Experimental results

- Be (theoretical full density): density (experimental) 1.8477 g/cm³
- CuFe(SO4)2(OH)(H2O)4 (guildite): density (experimental) 2.7 g/cm³
- Cu (specific gravity relative to water): density (experimental) 8.9 g/cm³
- Ag2S (beta, 298 K): density (experimental) 7.32 g/cm³
- SrY2O4 (Pnma, polycrystal, 98.8% dense, 298 K): density (experimental) 5.28 g/cm³
- EuCl3(H2O)6: density (experimental) 2.418 g/cm³
- Cu2CoSnSe4 (tetragonal, calculated from X-ray cell): density (experimental) 5.6699 g/cm³
- SnS (orthorhombic, 298 K): density (experimental) 5.22 g/cm³
- Cd(VO2)4(SeO3)3(H2O) (triclinic, X-ray density, 173 K): density (experimental) 3.943 g/cm³
- Ag2S (P21/c, acanthite, III, monoclinic, X-ray density, 298 K): density (experimental) 7.248 g/cm³
- Pt (polycrystal, tube): density (experimental) 21.44 g/cm³
- NaAlO2 (Pna21, β): density (experimental) 2.693 g/cm³